Measured properties

Measurements on Fe0.904Ni0.096 (400 K) yield a resistivity of 33 μΩ cm.

By experiment, one obtains for Ti2AlC (MAX phase, residual resistivity ratio 4.9, 300 K) a resistivity of 36 μΩ cm.

Measurements on TiC0.8 (approximate value, 298 K) yield a resistivity of 200 μΩ cm.

By experiment, one obtains for Ni0.776Fe0.224 (78.5Ni-21.5Fe by weight, rapidly cooled) a resistivity of 21 μΩ cm.